Researchers measured ZnSe (Zn- and Se-saturated, for Zn, 1033 to 1423 K) and found that its diffusion prefactor D0 is 9.8 cm²/s.

When NiCr2O4 (polycrystal, for O, 1473 to 1823 K) is measured, the diffusion prefactor D0 is 0.017 cm²/s.